Measured properties

## Pb0.5In0.5 (approximate, composition from weight percent, 77 K)
Measured results
thermal conductivity: 9.1 W/(m K)

## W (298 K)
Measured results
thermal conductivity: 158.4 W/(m K)

## Ni (commercially pure metal, 293 K)
Measured results
thermal conductivity: 89 W/(m K)

## Cu (specimen 2, 326 K)
Measured results
thermal conductivity: 371.7 W/(m K)

## Al (0.3% impurities, 473 K)
Measured results
thermal conductivity: 227 W/(m K)

## Pt (1800 K)
Measured results
thermal conductivity: 90 W/(m K)

## Zn (high purity, 293 K)
Measured results
thermal conductivity: 116 W/(m K)

## Mg (standard conditions)
Measured results
thermal conductivity: 156 W/(m K)

## Re (273 to 373 K)
Measured results
thermal conductivity: 46 W/(m K)

## MgO (periclase, 873 K)
Measured results
thermal conductivity: 11.2 W/(m K)

## MgAl2O4 (Fd-3m, ceramic, spinel, ceramic of density 3.3 g/cm3, 293 K)
Measured results
thermal conductivity: 17 W/(m K)

## Cu (100 K)
Measured results
thermal conductivity: 463 W/(m K)

## Re (P63/mmc, hcp (A3), 273 to 373 K)
Measured results
thermal conductivity: 46.4 W/(m K)

## MgAl2O4 (ceramic, 1273 K)
Measured results
thermal conductivity: 5.9 W/(m K)

## CaO (1273 K)
Measured results
thermal conductivity: 7.71 W/(m K)

## Fe3Si (Fm-3m, BiF3 type)
Measured results
thermal conductivity: 17 W/(m K)